Reported measurements

LiF (at 1250 nm) by measurement -> refractive index 1.3851
Ca2Zn0.5Mg0.5(AsO4)2(H2O)2 (at 589 nm, gaitite, greatest principal value) by measurement -> refractive index 1.727
CaZn(CO3)2 (R-3, at 589 nm, minrecordite (dolomite type), in the basal plane) by measurement -> refractive index 1.75
Al2O3 (film, at 820 nm) by measurement -> refractive index 1.683
CdF2 (at 589 nm) by measurement -> refractive index 1.562
MgO (at 1000 nm) by measurement -> refractive index 1.722
GaAs (at 1150 nm, cubic) by measurement -> refractive index 3.43
CaF2 (at 9724 nm, 297 K) by measurement -> refractive index 1.3076
SrS2O6(H2O)4 (along c) by measurement -> refractive index 1.528
Ca5O4Cl2(H2O)14 (at 589 nm, least principal value) by measurement -> refractive index 1.517
CdS (at 1000 nm, hexagonal, along c) by measurement -> refractive index 2.354
Sr0.61Ba0.39Nb2O6 (along c) by measurement -> refractive index 2.335
Ta2O5 (film, at 550 nm, reactive low voltage ion plated, arc current 40 A, O2 pressure 20e-4 mbar) by measurement -> refractive index 2.24
AlAs (film, at 1310 nm) by measurement -> refractive index 2.924
InSb (at 10000 nm) by measurement -> refractive index 4
RbBF4 (Pnma, at 589 nm) by measurement -> refractive index 1.333